| compound | hole mobility [cm²/(V s)], experimental |
|---|---|
| CuAlO2 (film, 1e+17 carriers per cm³, delafossite, undoped, c-textured, annealed sputtered film) | 0.9 |
| Hg0.79Cd0.21Te (film, 1.5e+15 carriers per cm³, p-type as-grown MBE layer, (111)B orientation, Hall, 23 K) | 1600 |
| ZnSnP2 (1.4e+17 carriers per cm³, p-type, ordered, 298 K) | 46 |
| AlSb (1e+16 carriers per cm³, p-type, Hall, 298 K) | 400 |
| GaN (film, p-type, Mg-doped, after deuteration and reactivation at 850 C, Hall, 300 K) | 7.3 |
| GaAs (film, 2.6e+19 carriers per cm³, p-type, carbon-doped, Hall, 77 K) | 120 |
| IrSb3 (Im-3, skutterudite, 1173 K) | 220 |
| SnTe (Fm-3m, cubic, 100 K) | 3500 |
| CuI (film, 1e+20 carriers per cm³, p-type, spray-deposited film, Hall) | 4 |
| GaN (film, p-type, In-Mg codoped, MOCVD on sapphire, Hall, 298 K) | 9.6 |
| ZnO (film, 2.4e+18 carriers per cm³, p-type, N-doped) | 4.3 |
| GaP (p-type layer, Mg-implanted 2e16 cm-2 at 150 keV, annealed 1000 C, Hall, 298 K) | 34 |
| InAs (very lightly doped limit, 300 K) | 450 |
| Te (hexagonal, 298 K) | 570 |
| SiC (P63mc, 4H, intrinsic or unintentionally doped, 300 K) | 120 |
| CuGaSe2 (film, 7.8e+15 carriers per cm³, recrystallized with 80 mg AgBr vapour at 500 C, Hall, 298 K) | 7.7 |
| InAs (F-43m, sphalerite, 298 K) | 460 |
| In0.53Ga0.47As (p-type, acceptor density 1e17 cm-3, 300 K) | 300 |
| CuAlO2 (film, p-type, sol-gel) | 16 |
| GaSb (purest material available, 300 K) | 1400 |
| CoAs3 (8e+17 carriers per cm³, skutterudite, 298 K) | 320 |
| ZnSe (1e+10 carriers per cm³, Cu-doped, average over range, Hall, 473 to 673 K) | 11 |
| SnSe (polycrystal, 2.2e+17 carriers per cm³, undoped, p-type, Hall) | 12 |
| PbTe (Fm-3m, rock salt, intrinsic, 300 K) | 840 |
| SiC (purest available material, drift, 300 K) | 40 |
| CoAs3 (6.1e+17 carriers per cm³, skutterudite, 298 K) | 3380 |
| I (orthorhombic, along c, drift, 298 K) | 2.1 |
| Si (typical bulk value, 298 K) | 500 |
| GaAs (film, highest value, undoped p-type, MBE-grown under As-rich conditions, Hall, 77 K) | 4200 |
| Si (lattice-scattering-limited (high purity), drift, 300 K) | 480 |
| Si (film, 4.9e+15 carriers per cm³, p-type, 1.5 um (111) heteroepitaxial film on spinel, as deposited, Hall) | 330 |
| ZnO (film, 4e+18 carriers per cm³, p-type, As-doped) | 4 |